Sm2O3 (293 K) by measurement -> Poisson's ratio 0.32